{"formula": "Sr2SnS5 (monoclinic)", "source": "measured", "unit cell": "a = 15.917 Å, b = 11.547 Å, c = 4.13 Å"}
{"formula": "Sb2Se3", "source": "measured", "unit cell": "a = 11.751 Å, b = 3.972 Å, c = 11.624 Å"}